Measured properties

In the laboratory, NaNbO3 (monoclinic, pseudo-cubic subcell, synthetic, 298 K) shows a unit cell of a = 3.909 Å, b = 3.871 Å, c = 3.909 Å. According to lab measurements, VSi2 (hexagonal) has a unit cell of c = 6.373 Å. In the laboratory, (ZrO2)0.98(Y2O3)0.02 (P42/nmc, tetragonal, fluorite-type non-primitive cell, 873 K) shows a unit cell of a = 5.125 Å, c = 5.208 Å. In the laboratory, Ba2EuSbO6 (Fm-3m) shows a unit cell of a = 8.489 Å. In the laboratory, BaS (cF8) shows a unit cell of a = 6.38 Å. In the laboratory, HgS (α (cinnabar)) shows a unit cell of a = 4.149 Å. In the laboratory, NaPb3 (Pm-3m, AuCu3 I type (L1_2)) shows a unit cell of a = 4.884 Å. In the laboratory, U0.569Zr0.431Al2 (Fd-3m, MgCu2 type (C15)) shows a unit cell of a = 7.66 Å.